Laboratory data

ZnO (bulk value) | experimental | band gap 3.37 eV
LaTiO3 (Pnma, orthorhombic perovskite, Pbnm) | experimental | band gap 0.2 eV
KP15 (photoluminescence band peak, photoluminescence) | experimental | band gap 1.8 eV
Rb2CdP2Se6 (monoclinic) | experimental | band gap 2.58 eV
CuInSe2 (I-42d, chalcopyrite, direct, A transition, electroreflectance, 77 K) | experimental | band gap 1.04 eV
GaAs (direct, T approaching 0 K, 0 K) | experimental | band gap 1.52 eV
Al0.48In0.52As (F-43m, zincblende, lattice matched to InP) | experimental | band gap 1.45 eV
GaP (300 K) | experimental | band gap 2.27 eV
Al2O3 (film, grown by atomic layer deposition) | experimental | band gap 7.0 eV
(NH4)2In2Ge2Se8 | experimental | band gap 1.95 eV
Cu2O (Pn-3m, cuprite, direct, dipole-forbidden; yellow exciton series limit, exciton series in emission) | experimental | band gap 2.17 eV
ZnS | experimental | band gap 3.82 eV
KCl (Fm-3m, NaCl type) | experimental | band gap 8.5 eV
MoTe2 (p-type, few-layer 2D material) | experimental | band gap 1.0 eV
ZnTe (direct, 300 K) | experimental | band gap 2.28 eV
SiC (21R, indirect, exciton gap (exciton binding energy not added), 4.2 K) | experimental | band gap 2.86 eV
CdTe (rounded value) | experimental | band gap 1.5 eV
SnSe (direct, 298 K) | experimental | band gap 0.9 eV
AlAs (cubic, indirect) | experimental | band gap 2.16 eV